Laboratory data

Task: give the experimental result for SnS (nanosheets, diffuse reflectance and PL).
Answer: optical gap 1.5 eV